Ba3N (P63/mcm, 293 K) | experimental | unit cell a = 7.642 Å, c = 7.05 Å
TmSe0.32Te0.68 | experimental | unit cell a = 6.2 Å
CaAl2SiO6 (P-3, yoshiokaite) | experimental | unit cell a = 9.927 Å, c = 8.22 Å
LaOFeAs (P4/nmm, undoped, 298 K) | experimental | unit cell a = 4.035 Å, c = 8.74 Å
FeAl2O4 (Fd-3m, spinel) | experimental | unit cell a = 8.136 Å
Ca3AlSb3 (orthorhombic) | experimental | unit cell a = 12.835 Å, b = 4.489 Å, c = 14.282 Å
Li5Al5Zn8Ge9O36 (spinel-like, cubic primitive) | experimental | unit cell a = 8.189 Å
BaCr6Fe6O19 (P63/mmc, magnetoplumbite, along c) | experimental | unit cell c = 22.81 Å
CdCuZn (Fd-3m, MgCu2 type (C15)) | experimental | unit cell a = 7.15 Å
Cd4SiS6 (monoclinic) | experimental | unit cell b = 7.089 Å
TmH2 (Fm-3m, fluorite type) | experimental | unit cell a = 5.09 Å
YbS (Fm-3m, NaCl type, 298 K) | experimental | unit cell a = 5.687 Å
CaSi2 (I41/amd, tetragonal) | experimental | unit cell a = 4.283 Å, c = 13.52 Å
Zn1.25In2.5S3Se2 (trigonal) | experimental | unit cell a = 3.927 Å, c = 31.83 Å
CuDy5S8 (I-43d, Th3P4 type) | experimental | unit cell a = 8.322 Å
MgFe2O4 (Fd-3m, spinel) | experimental | unit cell a = 8.359 Å
K2BaSnTe4 (cubic) | experimental | unit cell a = 8.393 Å
Li2SiO3 | experimental | unit cell a = 5.398 Å, b = 9.397 Å, c = 4.662 Å
PuAl2 (Fd-3m, Cu2Mg type, Al-rich) | experimental | unit cell a = 7.848 Å
HgTi3N (Pm-3m, cubic antiperovskite) | experimental | unit cell a = 4.162 Å
FePSe3 (R3, FePSe3 type) | experimental | unit cell c = 19.81 Å
Nb7P4 (monoclinic) | experimental | unit cell a = 14.95 Å, b = 3.44 Å, c = 13.85 Å
Ba0.4Sr0.6TiO3 (unstrained reference value) | experimental | unit cell a = 3.949 Å
AlLi (cF16) | experimental | unit cell a = 6.37 Å
WS2 (P63/mmc, molybdenite) | experimental | unit cell a = 3.145 Å, c = 12.25 Å
ZrMnNi (Fd-3m, C15, nominal composition, C14 and C15 coexist) | experimental | unit cell a = 7.058 Å
GaCl2 (orthorhombic) | experimental | unit cell a = 7.24 Å, b = 9.72 Å, c = 9.5 Å
BF3NH3 (orthorhombic) | experimental | unit cell c = 9.31 Å
CuCe3SnS7 (hexagonal) | experimental | unit cell a = 10.209 Å
Gd3Zn22 (I41/amd, powder, Ce3Zn22 type) | experimental | unit cell a = 8.831 Å, c = 21.118 Å
NaNbO3 (orthorhombic Pbma) | experimental | unit cell a = 5.566 Å, b = 15.52 Å, c = 5.506 Å
Cu2Te (β, hexagonal) | experimental | unit cell a = 4.23 Å, c = 7.27 Å